Reported measurements

composition	bulk modulus (experimental) [GPa]
TlCl (Pm-3m, CsCl type, adiabatic, 298 K)	23.63
SrO (Fm-3m, B1)	88
YBa2Cu3O6.92 (adiabatic)	125
Hg (solid)	38
Li (298 K)	12.13
YH3 (hexagonal (hcp metal sublattice), pressure derivative 5.0)	71.9
Au (cubic, adiabatic, 298 K)	171.7
PbTiO3 (tetragonal perovskite)	88
W	312
Ag (isothermal)	108.7
ZnFe2O4 (Fd-3m, powder, spinel, isothermal, 2nd-order Birch-Murnaghan fit, K'=4 fixed, 298 K)	180
P (6-coordinate, high-pressure phase)	70.7